| compound | Debye temperature [K], experimental |
|---|---|
| Au (high-temperature value, from half the Debye temperature up to it, calorimetric) | 185 |
| NaCl (limit T to 0 K, calorimetric, 0 K) | 320 |
| Ar (solid, from T^3 fit, 0.44 to 2.02 K, calorimetric) | 92 |
| Hg (solid, limit T to 0 K, calorimetric) | 72 |
| Ag (from room-temperature elastic constants, elastic, 298 K) | 215.5 |
| H2S (from low-temperature heat capacity, calorimetric) | 130 |
| Sm0.1Co4Sb12 (filled skutterudite, nominal filling, 2.6% void occupancy found, diffraction) | 265 |
| Ti2AlC0.5N0.5 (211 MAX phase, calorimetric) | 724 |